Reported measurements

## Yb (β, cI2, above 732 °C)
Lab-measured results
unit cell: a = 4.44 Å

## DyBa2Cu3O7 (nominal O7)
Lab-measured results
unit cell: c = 11.709 Å